Values from experiment

In the laboratory, Li (polycrystal, for Cd, 355 to 449 K) shows a diffusion prefactor D0 of 0.62 cm²/s.

In the laboratory, Pr (polycrystal, β, for Au, 1073 to 1183 K) shows a diffusion prefactor D0 of 0.033 cm²/s.

In the laboratory, Hf (polycrystal, β, host contains 3 wt.% Zr, for N, 2103 to 2383 K) shows a diffusion prefactor D0 of 0.008 cm²/s.

In the laboratory, CePO4 (monazite, synthetic monazite, for Pb, 1423 to 1623 K) shows a diffusion prefactor D0 of 9400 cm²/s.

In the laboratory, KBr (for H2, 453 to 673 K) shows a diffusion prefactor D0 of 50 cm²/s.

In the laboratory, TiC0.97 (same for C/Ti from 0.67 to 0.97, for Ti, 2193 to 2488 K) shows a diffusion prefactor D0 of 43600 cm²/s.

According to lab measurements, Mo (bcc, for Mo) has a diffusion prefactor D0 of 0.13 cm²/s.

In the laboratory, Cu (for Cu) shows a diffusion prefactor D0 of 0.1 cm²/s.

In the laboratory, Cu (for Ir, 1184 to 1303 K) shows a diffusion prefactor D0 of 11 cm²/s.

In the laboratory, Fe0.547Ni0.453 (polycrystal, for Fe, 1258 to 1578 K) shows a diffusion prefactor D0 of 8.8 cm²/s.

According to lab measurements, Sn (for In, in the basal plane, 454 to 494 K) has a diffusion prefactor D0 of 34 cm²/s.

In the laboratory, Pt (second term of two-exponential fit, for Pt, 1523 to 1998 K) shows a diffusion prefactor D0 of 0.6 cm²/s.

According to lab measurements, Cu (for Zn) has a diffusion prefactor D0 of 0.73 cm²/s.

According to lab measurements, Co (Fm-3m, polycrystal, fcc, for Co, 1273 to 1573 K) has a diffusion prefactor D0 of 0.2 cm²/s.

In the laboratory, Fe0.981V0.019 (for Cr) shows a diffusion prefactor D0 of 2 cm²/s.

In the laboratory, SnO2 (for Sn) shows a diffusion prefactor D0 of 1e+07 cm²/s.

In the laboratory, Ag (for Cd, 865 to 1210 K) shows a diffusion prefactor D0 of 0.44 cm²/s.

In the laboratory, Cu0.85Zn0.15 (polycrystal, chemical interdiffusion coefficient, for Zn, 1105 to 1223 K) shows a diffusion prefactor D0 of 0.61 cm²/s.

In the laboratory, Si (interstitial diffusion, fit to combined high- and low-temperature data, for Cr, 293 to 1473 K) shows a diffusion prefactor D0 of 0.0025 cm²/s.

According to lab measurements, Y2O3 (for O, 1373 to 1773 K) has a diffusion prefactor D0 of 7.3e-06 cm²/s.

In the laboratory, Co94Fe6 (Curie temperature to 1573 K, for Fe) shows a diffusion prefactor D0 of 0.15 cm²/s.

According to lab measurements, Ge (for Sb) has a diffusion prefactor D0 of 6.9 cm²/s.

According to lab measurements, W (Im-3m, bcc, for W) has a diffusion prefactor D0 of 43 cm²/s.

In the laboratory, NaCl (simultaneous with Co, bent profiles, for Sr, 873 to 1023 K) shows a diffusion prefactor D0 of 0.041 cm²/s.

According to lab measurements, Zn (hexagonal, for Zn, in the basal plane) has a diffusion prefactor D0 of 0.58 cm²/s.

In the laboratory, Ag (lattice self-diffusion, for Ag) shows a diffusion prefactor D0 of 0.9 cm²/s.

In the laboratory, Ag0.956In0.044 (for Ag, 773 to 1173 K) shows a diffusion prefactor D0 of 0.36 cm²/s.

According to lab measurements, Sn0.0275Zr0.9725 (polycrystal, for Zr, 1013 to 1100 K) has a diffusion prefactor D0 of 10 cm²/s.

In the laboratory, Pu (β (monoclinic), for Pu) shows a diffusion prefactor D0 of 0.017 cm²/s.

According to lab measurements, Si (for S) has a diffusion prefactor D0 of 0.92 cm²/s.

According to lab measurements, Al2O3 (R-3c, α-alumina structure, intrinsic, for O) has a diffusion prefactor D0 of 1900 cm²/s.

In the laboratory, MgO (tracer, crushed grains, pO2 150 torr, for O, 1573 to 2023 K) shows a diffusion prefactor D0 of 2.5e-06 cm²/s.